Reported measurements

By experiment, one obtains for PbSe (maximum, excess Se over stoichiometry, approximate temperature, for Se, 873 K) a solid solubility of 1.4e+19 per cm³.
By experiment, one obtains for Si (for Cu, 1573 K) a solid solubility of 1.5e+18 per cm³.
Measurements on Si (maximum, for Li, 1473 K) yield a solid solubility of 7e+19 per cm³.
Measurements on GaAs (melt-grown, for Se) yield a solid solubility of 2e+18 per cm³.